{"formula": "Ti0.389Zr0.611 (well-annealed alloy, provisional value, 400 K)", "source": "measured", "linear thermal expansion coefficient [10⁻⁶/K]": 6.9}
{"formula": "BeAl2O4 (Pnma, chrysoberyl, Cr-doped (alexandrite), along Z)", "source": "measured", "linear thermal expansion coefficient [10⁻⁶/K]": 6.9}